compound, source, microindentation hardness [GPa]
Se (amorphous), measured, 0.41